[lab-measured] Ge ((110) face, Ge grown on ZnSe, with ZnSe, Ge's edge is higher): size of the valence band offset = 1.53 eV
[lab-measured] SiO2 (amorphous, film, with Si, Si's edge is higher): size of the valence band offset = 4.7 eV
[lab-measured] Al2O3 (film, ALD oxide, strained InGaAs on GaAs, with In0.15Ga0.85As, In0.15Ga0.85As's edge is higher): size of the valence band offset = 3.78 eV
[lab-measured] ZnTe (F-43m, zincblende, with CdSe, ZnTe's edge is higher): size of the valence band offset = 0.64 eV
[lab-measured] GaSb ((110) face, amorphous Si on GaSb(110), staggered gaps, with Si, Si's edge is higher): size of the valence band offset = 0.05 eV
[lab-measured] Si3N4 (amorphous, film, with Si, Si's edge is higher): size of the valence band offset = 2 eV
[lab-measured] CuInSe2 (with CdS): size of the valence band offset = 1.06 eV
[lab-measured] Ta2O5 (film, with Si, Si's edge is higher): size of the valence band offset = 3.25 eV
[lab-measured] Ge (n-Ge on p-GaAs heterojunction, with GaAs): size of the valence band offset = 0.6 eV
[lab-measured] InP (with Ga0.47In0.53As): size of the valence band offset = 0.37 eV
[lab-measured] GaAs (with Ge): size of the valence band offset = 0.53 eV
[lab-measured] CdTe (CdTe(111) film on WSe2(0001), with WSe2, CdTe's edge is higher): size of the valence band offset = 0.32 eV